{"formula": "Sr(AlH4)2 (orthorhombic)", "source": "experimental", "unit cell": "a = 9.117 Å, b = 5.216 Å, c = 4.335 Å"}
{"formula": "K3InF6 (Fd-3, cubic)", "source": "experimental", "unit cell": "a = 17.718 Å"}
{"formula": "TiFe2 (P63/mmc, MgZn2 type (C14))", "source": "experimental", "unit cell": "a = 4.76 Å, c = 7.831 Å"}
{"formula": "Ba5(H2O)32Zn5SnSe4(SnSe4)4 (monoclinic)", "source": "experimental", "unit cell": "a = 25.231 Å, b = 24.776 Å, c = 25.396 Å"}
{"formula": "Na2S2 (P63/mmc, β, Li2O2 type)", "source": "experimental", "unit cell": "a = 4.494 Å, c = 10.228 Å"}
{"formula": "NH4IO4 (tetragonal)", "source": "experimental", "unit cell": "a = 5.95 Å, c = 12.816 Å"}
{"formula": "SrCO3 (strontianite (aragonite type))", "source": "experimental", "unit cell": "a = 5.093 Å"}
{"formula": "TmVO4 (tetragonal)", "source": "experimental", "unit cell": "a = 7.014 Å, c = 6.223 Å"}
{"formula": "Sb2Te3", "source": "experimental", "unit cell": "a = 4.25 Å, c = 30.4 Å"}
{"formula": "W2Ga5 (Hg5Mn2 type, tetragonal, synthesised at 77 kbar)", "source": "experimental", "unit cell": "a = 8.948 Å, c = 2.674 Å"}
{"formula": "Rb2MgSi5O12 (Ia-3d, powder, pollucite type)", "source": "experimental", "unit cell": "a = 13.53 Å"}
{"formula": "CsNa2 (P63/mmc, MgZn2 type (C14))", "source": "experimental", "unit cell": "a = 7.861 Å, c = 13.062 Å"}
{"formula": "BaCa2Si3O9 (walstromite)", "source": "experimental", "unit cell": "a = 6.743 Å, b = 9.607 Å, c = 6.687 Å"}
{"formula": "SrCo0.5Sb0.5O3 ((NH4)3FeF6 type)", "source": "experimental", "unit cell": "a = 7.88 Å"}
{"formula": "K2PtCl4 (P4/mmm, K2PtCl4 type, 120 K)", "source": "experimental", "unit cell": "a = 6.996 Å, c = 4.105 Å"}
{"formula": "Sr(Co0.5Re0.5)O3 (tetragonal)", "source": "experimental", "unit cell": "a = 7.88 Å, c = 7.98 Å"}
{"formula": "Zr (P63/mmc, hcp (A3), 293 K)", "source": "experimental", "unit cell": "a = 3.228 Å"}
{"formula": "Mg2B12O20(H2O)15 (R-3c, macallisterite)", "source": "experimental", "unit cell": "a = 11.543 Å, c = 35.556 Å"}
{"formula": "ScFeZn2O5 (P63/mmc, (1,2)-type)", "source": "experimental", "unit cell": "a = 3.278 Å, c = 22.51 Å"}
{"formula": "Al4Cu9 (γ, cP52)", "source": "experimental", "unit cell": "a = 8.71 Å"}
{"formula": "Na4K2Ca2(Al6Si6O24)(SO4)Cl2 (microsommite)", "source": "experimental", "unit cell": "c = 5.346 Å"}
{"formula": "Na384Al384Si384O1536(H2O)518 (Fd-3, Linde N zeolite)", "source": "experimental", "unit cell": "a = 36.93 Å"}
{"formula": "CrTe1.10 (powder, hexagonal cell with slight monoclinic distortion)", "source": "experimental", "unit cell": "a = 4.05 Å, c = 6.18 Å"}
{"formula": "OsSbS (arsenopyrite type, 298 K)", "source": "experimental", "unit cell": "a = 6.21 Å"}
{"formula": "Ce (P63/mmc, β)", "source": "experimental", "unit cell": "a = 3.673 Å, c = 11.802 Å"}
{"formula": "PrRu4B4 (I41/acd, LuRu4B4 type)", "source": "experimental", "unit cell": "a = 7.505 Å, c = 15.066 Å"}
{"formula": "NdCoO3 (orthorhombic)", "source": "experimental", "unit cell": "a = 5.336 Å, b = 5.336 Å, c = 7.547 Å"}
{"formula": "TmI2 (P-3m1, CdI2 type)", "source": "experimental", "unit cell": "a = 4.52 Å, c = 6.967 Å"}
{"formula": "Mo2BC (complex orthorhombic, nominal composition)", "source": "experimental", "unit cell": "a = 3.086 Å, b = 17.35 Å, c = 3.047 Å"}
{"formula": "TiCu2 (VAu2 type)", "source": "experimental", "unit cell": "c = 4.478 Å"}
{"formula": "Ho31O27(BO3)3(BO4)6 (R-3)", "source": "experimental", "unit cell": "a = 26.579 Å, c = 11.469 Å"}
{"formula": "Na4MgSi2Se6 (monoclinic)", "source": "experimental", "unit cell": "a = 7.637 Å, b = 11.868 Å, c = 7.052 Å"}